Experimental results

As measured, Sc2O3 (film, at 900 nm, substrate 250-300 C) is found to have a refractive index of 1.9.
SiO2 (amorphous, at 589.2 nm, vitreous) was studied experimentally, and its refractive index equals 1.5.
InAs (at 180 nm, 300 K) was studied experimentally, and its refractive index equals 1.3.
As measured, BaNa2Al4Si4O16 (Ibam, at 589 nm, banalsite, least principal value) is found to have a refractive index of 1.6.
NaHSi2O5(H2O) (Fdd2, at 589 nm, grumantite, greatest principal value) was studied experimentally, and its refractive index equals 1.5.
As measured, Ba2NaNb5O15 (at 532 nm, along b) is found to have a refractive index of 2.4.
As measured, CaCO3 (R-3c, at 589 nm, calcite, natural, early and late ore-stage, along c) is found to have a refractive index of 1.5.
As measured, ZnS (uniaxial form, along c) is found to have a refractive index of 2.4.
KNbO3 (at 1064.2 nm, point group mm2, middle principal value) was studied experimentally, and its refractive index equals 2.2.
ZnS (film, at 550 nm) was studied experimentally, and its refractive index equals 2.4.
FePO4(H2O)2 (at 589 nm, strengite, least principal value) was studied experimentally, and its refractive index equals 1.7.
As measured, ZrSiO4 (I41/amd, at 590 nm, zircon, low zircon, in the basal plane) is found to have a refractive index of 1.9.